Values from experiment

compound & method & hardness [kgf/mm²] \\
\hline
TiC & experiment & 2450 \\
InP (F-43m, zincblende) & experiment & 520 \\